When CdS (level filled by electrons in the dark, for Cu) is measured, the defect level above the valence band is 1 eV. When GaAs (deeper Si-related acceptor level, approximate, for Si) is measured, the defect level above the valence band is 0.1 eV.